Experimental results

- Ni3Ga (dilute Fe impurity on A (Ga) site, extrapolated to zero Fe concentration, for Fe): hyperfine field (experimental) 223 kOe
- YbVO3 (for Yb, 15 K): hyperfine field (experimental) 648 kOe
- Fe0.918C0.082 (martensite, Fe nearest neighbour to octahedral C, for Fe, 80 K): hyperfine field (experimental) 279 kOe
- Co2MnSn (Co site, low temperature, field is negative, for Co): hyperfine field (experimental) 156 kOe
- Fe3.6Ni0.4N (corner A site, for Fe): hyperfine field (experimental) 363 kOe
- Fe0.5Co0.5TiO3 (ilmenite, for Fe, 4.2 K): hyperfine field (experimental) 93 kOe
- Co0.99Sn0.01 (for Sn): hyperfine field (experimental) 20 kOe
- Y2.7Ce0.3Fe5O12 (Ia-3d, powder, garnet, tetrahedral 24d site, for Fe, 298 K): hyperfine field (experimental) 398 kOe
- Fe3C (cementite, cementite phase within cast iron, for Fe): hyperfine field (experimental) 208 kOe
- Co2MnGa (Fm-3m, L21, dilute 57Fe impurity on Co site, from 57Co doping; field negative, for Fe): hyperfine field (experimental) 75 kOe
- Fe (field opposite to magnetisation, for Fe, 300 K): hyperfine field (experimental) 333 kOe
- Fe2.95Sn0.05O4 (powder, Sn4+ on B site, for Sn, 80 K): hyperfine field (experimental) 243 kOe
- Fe16N2 (α'', one of three Fe subspectra, for Fe): hyperfine field (experimental) 297 kOe
- Ca0.9Y2.1Sn0.9Fe4.1O12 (garnet, octahedral a site, for Sn, 295 K): hyperfine field (experimental) 35 kOe
- Pd3Fe (mean field, highest degree of atomic order studied, for Fe): hyperfine field (experimental) 294 kOe
- Fe3.2N (ε, one of two Fe subspectra, for Fe): hyperfine field (experimental) 238 kOe
- CoFe2O4 (Fd-3m, spinel, average of unresolved A and B sites, for Fe, 298 K): hyperfine field (experimental) 516 kOe
- Fe3B7O13Br (trigonal boracite, site A, for Fe, 4.2 K): hyperfine field (experimental) 149.2 kOe
- Fe2O3 (film, hematite, thin surface layer on magnetite film, for Fe): hyperfine field (experimental) 512 kOe
- Rh2MnSn (Fm-3m, L2_1 Heusler, Sn site, for Sn, 300 K): hyperfine field (experimental) 17.4 kOe
- Rh2NiSn (Fm-3m, L2_1 Heusler, for Sn, 300 K): hyperfine field (experimental) 17.4 kOe
- FeCr2S4 (for Fe, 0 K): hyperfine field (experimental) 180 kOe
- Rh2FeGe (L21 type, tetragonally distorted, for Fe): hyperfine field (experimental) 287 kOe
- Pd2Eu (for Eu, 4.2 K): hyperfine field (experimental) 17 kOe
- Fe (dilute Co solute in Fe host, for Co, 0 K): hyperfine field (experimental) 286 kOe
- YBa2Cu3O6.1 (polycrystal, tetragonal, dilute 57Co/57Fe probe on Cu(2) site, for Fe, 298 K): hyperfine field (experimental) 300 kOe
- Ni0.1Fe2.9O4 (Fd-3m, polycrystal, spinel, B (octahedral) site, for Fe, 298 K): hyperfine field (experimental) 458 kOe
- Fe3O4 (magnetite, low-temperature (below Verwey transition), octahedral Fe3+(II) site, for Fe, 78 K): hyperfine field (experimental) 511 kOe
- Fe (at dilute Sn impurity in pure iron, for Sn): hyperfine field (experimental) 82 kOe
- Mn2CoSn (polycrystal, B2, average of distribution, including paramagnetic part, for Sn, 50 K): hyperfine field (experimental) 121.5 kOe
- Pd (very dilute 54Mn impurity in Pd host, saturation value, high applied field, for Mn): hyperfine field (experimental) 415 kOe
- Cr0.5Fe1.5O3 (R-3c, corundum, for Fe, 295 K): hyperfine field (experimental) 494 kOe